Task: give the experimental result for MoO3(H2O)2.
Answer: density 3.12 g/cm³

Task: give the experimental result for SiO2 (α-quartz, 273 K).
Answer: density 2.6507 g/cm³

Task: give the experimental result for Cu2O (cuprite, approximate specific gravity of mineral).
Answer: density 6 g/cm³

Q: What density has been measured for CsBa2SnS4Cl (α, monoclinic)?
A: 4.17 g/cm³.

Q: What density has been measured for Ta2O5 (film, textured polycrystalline sputtered film)?
A: 8.6 g/cm³.

Task: give the experimental result for Ti0.706V0.294 (β).
Answer: density 4.929 g/cm³

Q: What density has been measured for Cr2Sn3Se7 (monoclinic, calculated from X-ray cell)?
A: 6.05 g/cm³.

Task: give the experimental result for Ti (given as specific gravity).
Answer: density 4.54 g/cm³

Task: give the experimental result for SrCO3 (Pnma, strontianite).
Answer: density 3.7 g/cm³

Task: give the experimental result for Pt2Si.
Answer: density 16.268 g/cm³

Task: give the experimental result for YSi (Cmcm, Bf).
Answer: density 4.5 g/cm³

Q: What density has been measured for Cr2N (hexagonal, theoretical (full) density)?
A: 6.51 g/cm³.

Q: What density has been measured for Ag3SbS3 (pyrargyrite, specific gravity)?
A: 5.8 g/cm³.

Task: give the experimental result for BeI2 (tetragonal, 298 K).
Answer: density 4.2 g/cm³

Task: give the experimental result for Ca (specific gravity, water at 0 C = 1).
Answer: density 1.578 g/cm³

Q: What density has been measured for Ba2SnS4 (P21/c, α, modified β-K2SO4 type)?
A: 4.09 g/cm³.

Q: What density has been measured for Mg3(AsO4)2(H2O)8 (hoernesite)?
A: 2.609 g/cm³.

Q: What density has been measured for Na (210 K)?
A: 1.01 g/cm³.

Task: give the experimental result for Na2Ca2Al6Si9O30(H2O)8 (C2, mesolite).
Answer: density 2.259 g/cm³

Q: What density has been measured for Au (drawn, 293 K)?
A: 19.36 g/cm³.

Task: give the experimental result for Pb6As2O7Cl4 (ecdemite, calculated from X-ray cell).
Answer: density 7.32 g/cm³

Q: What density has been measured for InSb (400 K)?
A: 5.7664 g/cm³.

Task: give the experimental result for IrSi.
Answer: density 13.1 g/cm³

Q: What density has been measured for Y2SiO5 (Ce-doped scintillator)?
A: 4.53 g/cm³.